Values from experiment

## Mg3(BO3)2 (kotoite, orthorhombic)
Lab-measured results
unit cell: a = 5.401 Å, b = 8.423 Å, c = 4.507 Å

## NaIO3 (orthorhombic)
Lab-measured results
unit cell: a = 5.74 Å, b = 6.37 Å, c = 8.1 Å

## Co (Fm-3m, fcc, near the hcp-fcc transformation point, 700 K)
Lab-measured results
unit cell: a = 3.544 Å

## Nd1.32Pb1.68Ge1.67Se7 (hexagonal)
Lab-measured results
unit cell: a = 10.495 Å, c = 6.64 Å

## Mo2N (γ (L'1))
Lab-measured results
unit cell: a = 4.17 Å

## TbB6 (Pm-3m, CaB6 type)
Lab-measured results
unit cell: a = 4.101 Å

## Na5Tm9F32 (orthorhombic)
Lab-measured results
unit cell: a = 5.493 Å, b = 38.84 Å, c = 7.768 Å

## KMnF4 (monoclinic, 298 K)
Lab-measured results
unit cell: b = 7.644 Å

## YBa2(Cu0.97Ni0.03)3O7 (orthorhombic, oxygen content nominal, d about 0)
Lab-measured results
unit cell: a = 3.823 Å, b = 3.883 Å, c = 11.65 Å

## Rb2MnF4 (I4/mmm, K2NiF4 type, 300 K)
Lab-measured results
unit cell: a = 4.23 Å

## Co2(AsO4)Cl
Lab-measured results
unit cell: a = 6.88 Å, b = 6.593 Å, c = 4.932 Å

## Na2Ca3Al2F14 (I213, powder, verneite)
Lab-measured results
unit cell: a = 10.264 Å